Experimental results

[measured] Bi2O3 (O 1s, for O): core-level binding energy = 529.8 eV
[measured] P (red, 2p, for P): core-level binding energy = 130.1 eV
[measured] MoO2 (Mo 3d5/2, for Mo): core-level binding energy = 229.6 eV
[measured] CuO (film, 2p3/2, fitted component of corroded coating surface, for Cu): core-level binding energy = 933.5 eV
[measured] RbF (3d5/2, for Rb): core-level binding energy = 110 eV
[measured] ZnO (zincite, O 1s, for O): core-level binding energy = 530.3 eV
[measured] TiO2 (film, anatase, 2p1/2, Cu-doped sol-gel film on glass fibre, for Ti): core-level binding energy = 463.9 eV
[measured] K3Cr(CN)6 (3s, for Cr): core-level binding energy = 76 eV
[measured] Al2O3 (film, Al 2p, surface oxide on TiAl particles, C 1s at 284.8 eV, for Al): core-level binding energy = 74.9 eV
[measured] NaAlO2 (Al 2p, referenced to C 1s = 284.4 eV, for Al): core-level binding energy = 73.2 eV
[measured] KBrO3 (3d, for Br): core-level binding energy = 75.9 eV
[measured] Mn (L1 (2s), for Mn): core-level binding energy = 769 eV
[measured] WO3 (powder, monoclinic, 4f5/2, W6+, for W): core-level binding energy = 38 eV
[measured] Ho(IO3)3 (4f, ionization energy from vacuum level, main peak, for Ho): core-level binding energy = 17.8 eV
[measured] Gd (3p3/2, for Gd): core-level binding energy = 1544 eV
[measured] Ni (2p3/2, for Ni): core-level binding energy = 853 eV
[measured] Ho (4d3/2, for Ho): core-level binding energy = 164 eV
[measured] Tb (5p1/2, for Tb): core-level binding energy = 28.7 eV
[measured] Ca (L2, for Ca): core-level binding energy = 350 eV
[measured] SnI2 (Sn 4d, referenced to Au 4f5/2 at 87.0 eV, for Sn): core-level binding energy = 26.2 eV
[measured] Ra (5d3/2, for Ra): core-level binding energy = 68 eV
[measured] SnO2 (film, 3d5/2, for Sn): core-level binding energy = 486.4 eV